Reported measurements

ZnSnSb2 (second valence band (p2), 300 K) | experimental | hole mass 0.031 m_e
Bi2Te3 (density-of-states, all six valleys, upper valence band edge) | experimental | hole mass 0.35 m_e
CdTe (magnetic field along <100>, mass in plane normal to field, heavy holes) | experimental | hole mass 0.72 m_e
LaVO3 (p-type, lightly Sr-doped, from transport) | experimental | hole mass 17 m_e
InP (F-43m, zincblende, averaged, light holes) | experimental | hole mass 0.12 m_e
Si (conductivity) | experimental | hole mass 0.36 m_e
InP (n-type, heavy holes) | experimental | hole mass 0.45 m_e
Ge (band curvature, heavy holes, 298 K) | experimental | hole mass 0.34 m_e
CdTe (cubic, light holes) | experimental | hole mass 0.12 m_e
PbSe | experimental | hole mass 0.31 m_e
InAs (directional geometric average mass) | experimental | hole mass 0.33 m_e
BiSbTe3 (cyclotron mass, field normal to sample surface, p-type metallic sample) | experimental | hole mass 0.14 m_e
Si (conductivity effective mass, 300 K) | experimental | hole mass 0.4 m_e
C16AsF5 (cyclotron mass at Fermi level, α5 orbit, stage 2 intercalated graphite, in the basal plane) | experimental | hole mass 0.47 m_e
InSb (F-43m, zincblende, light holes, 4.2 K) | experimental | hole mass 0.0149 m_e
InP (F-43m, zincblende, averaged over directions, light holes) | experimental | hole mass 0.11 m_e
PbSe (Fm-3m, rock-salt, L-point valence band maximum, relative to <111>, transverse) | experimental | hole mass 0.034 m_e
HgTe (heavy hole, along [011]) | experimental | hole mass 0.45 m_e
PbSe (band curvature mass, multivalley, transverse, 298 K) | experimental | hole mass 0.047 m_e
Ge (from valence band parameters A, B, C, light holes) | experimental | hole mass 0.042 m_e
InSb (split-off) | experimental | hole mass 0.1 m_e
GaAs (F-43m, zincblende, heavy holes) | experimental | hole mass 0.47 m_e
Si (density-of-states) | experimental | hole mass 0.5 m_e
Ge (Fd-3m, diamond, along [001], light holes) | experimental | hole mass 0.046 m_e
ZnTe (lightly doped, 300 K) | experimental | hole mass 0.6 m_e
PbS (band edge, L valley, T <= 8 K, longitudinal) | experimental | hole mass 0.105 m_e
InAs (F-43m, zincblende) | experimental | hole mass 0.4 m_e
ZnTe | experimental | hole mass 0.68 m_e
PbSe (p-type, band edge, L-point ellipsoid, longitudinal, 1.2 to 4.2 K) | experimental | hole mass 0.068 m_e
GaAs (F-43m, zincblende, split-off, density-of-states, recommended value, 300 K) | experimental | hole mass 0.145 m_e
ZnSe (cubic (Td), light holes) | experimental | hole mass 0.15 m_e
Si (density-of-states, 500 K) | experimental | hole mass 1.29 m_e